Reported measurements

[experimental] GaSb (F-43m, zincblende): exciton binding energy = 1.7 meV
[experimental] ZnSe (approximate value): exciton binding energy = 18 meV
[experimental] CdS (P63mc, wurtzite, 4 K): exciton binding energy = 30 meV
[experimental] Mg0.36Zn0.64O (film, A exciton; reported independent of Mg content up to x = 0.36, 298 K): exciton binding energy = 60 meV
[experimental] Cu2O (Rydberg of yellow exciton series, n = 2 and above): exciton binding energy = 97 meV
[experimental] GaN (P63mc, wurtzite, B exciton, low temperature): exciton binding energy = 25 meV
[experimental] Cu2O (yellow series): exciton binding energy = 97 meV
[experimental] ZnO (P63mc, wurtzite, C exciton): exciton binding energy = 60 meV
[experimental] CdSe (A exciton): exciton binding energy = 15 meV
[experimental] GaP (low temperature; gap minus exciton gap): exciton binding energy = 22 meV
[experimental] CdTe (F-43m, zincblende, approximate): exciton binding energy = 10 meV
[experimental] GaN: exciton binding energy = 23 meV
[experimental] TlCl (Pm-3m, CsCl structure, direct X6+ x X6- exciton, 1s, transverse-valley state (peak 1A), 4.2 K): exciton binding energy = 15 meV
[experimental] CuAlS2 (B exciton (Gamma5), E perpendicular c, 10 K): exciton binding energy = 25 meV